Laboratory data

According to lab measurements, BaO (298 K) has a formation enthalpy of -561 kJ/mol.

According to lab measurements, CaCO3 (R-3c, calcite, 298 K) has a formation enthalpy of -1207.6 kJ/mol.

According to lab measurements, AlB12 (298 K) has a formation enthalpy of -200.83 kJ/mol.

According to lab measurements, MgCe (cubic, 298 K) has a formation enthalpy of -16.1 kJ/mol.

According to lab measurements, Al(OH)3 (microcrystalline, 298 K) has a formation enthalpy of -1265.3 kJ/mol.

In the laboratory, PuOBr shows a formation enthalpy of -872.8 kJ/mol.

In the laboratory, XeF4 (solid) shows a formation enthalpy of -260 kJ/mol.

According to lab measurements, VC (Fm-3m, NaCl type) has a formation enthalpy of -102.6 kJ/mol.